Laboratory data

## HoBa2Cu3O7 (nominal O7)
Measured results
superconducting temperature: 92 K

## NbN0.91 (Fm-3m, NaCl type)
Measured results
superconducting temperature: 16 K

## CeCu2Si2 (I4/mmm, ThCr2Si2 type, third sample, no spurious X-ray reflections)
Measured results
superconducting temperature: 0.45 K

## Y0.9Ca0.1Ba2Cu4O8 (124, 10% of Y replaced by Ca)
Measured results
superconducting temperature: 90 K

## Zn1.2Mo6S8 (Chevrel)
Measured results
superconducting temperature: 3.6 K

## YRe2 (Laves)
Measured results
superconducting temperature: 1.8 K

## (Pb0.5Cu0.5)(Sr0.875Eu0.125)2(Eu0.75Ce0.25)2Cu2O9 (ceramic, 1222, approximate, O2-annealed, nominal composition)
Measured results
superconducting temperature: 25 K

## Nb0.35Ti0.15Zr0.50
Measured results
superconducting temperature: 8.6 K

## Sr0.6K0.4Fe2As2 (122)
Measured results
superconducting temperature: 38 K

## Y0.2La0.2Sm0.2Eu0.2Gd0.2Ba2Cu3O7 (polycrystal, oxygen content 7-δ, nominal composition)
Measured results
superconducting temperature: 93 K

## Mo3Ru (Pm-3n, A15)
Measured results
superconducting temperature: 11 K

## Bi2Sr2Ca2Cu3O10 (optimum hole doping)
Measured results
superconducting temperature: 110 K

## YBa2Cu3O6.9 (orthorhombic, approximate; oxygen content estimated)
Measured results
superconducting temperature: 90 K

## (V0.89Pd0.11)3Si (Pm-3n, Cr3Si type)
Measured results
superconducting temperature: 7.5 K

## Sr2CuO2(CO3)0.85(BO3)0.15 (tetragonal, approximate, conventional ambient-pressure synthesis)
Measured results
superconducting temperature: 35 K

## Re0.56Nb0.11Zr0.11Hf0.11Ti0.11 (P63/mmc, hcp, approximate)
Measured results
superconducting temperature: 4.4 K

## BaPb0.7Bi0.3O3 (perovskite)
Measured results
superconducting temperature: 13 K

## IrMo3Nb3Pt (Pm-3n, A15)
Measured results
superconducting temperature: 6.1 K

## Y3Ir4Sn13 (Pr3Rh4Sn13 type, cP40)
Measured results
superconducting temperature: 2.2 K

## NbC (carbon-implanted NbC0.89 surface layer, annealed at 1100 C, C/Nb near 1 not exactly stated)
Measured results
superconducting temperature: 12 K

## UCoGe (coexists with ferromagnetism)
Measured results
superconducting temperature: 0.8 K

## GdBa2Cu3O7 (ceramic, layered perovskite)
Measured results
superconducting temperature: 87 K

## BaPb0.73Bi0.27O3 (perovskite)
Measured results
superconducting temperature: 13 K

## La1.85Sr0.15Cu0.975Zn0.025O4 (resistive midpoint, nominal oxygen content)
Measured results
superconducting temperature: 13 K

## BSr2Ca3Cu4O11 (B-1234, synthesised under high pressure)
Measured results
superconducting temperature: 110 K

## Au5Sn
Measured results
superconducting temperature: 1.1 K

## TiN1.00 (Fm-3m, B1 (NaCl))
Measured results
superconducting temperature: 5.8 K

## Bi2Sr2CaCu2O8 (optimally doped, oxygen content not determined, annealed in 1e-4 MPa oxygen)
Measured results
superconducting temperature: 90 K

## CaOs4P12 (Im-3, filled skutterudite)
Measured results
superconducting temperature: 2.5 K

## Tl2Ba2Ca2Cu3O10 (film, 2223, electron-beam precursor, on LaAlO3)
Measured results
superconducting temperature: 111 K

## Tl2Ba2CaCu2O8 (film, Tl-2212, nominal composition)
Measured results
superconducting temperature: 110 K

## Pb2Sr2Y0.5Ca0.5Cu3O8 (onset)
Measured results
superconducting temperature: 72 K